Experimental results

By experiment, one obtains for Fe (limit at 0 K, calorimetric) a Debye temperature of 445 K.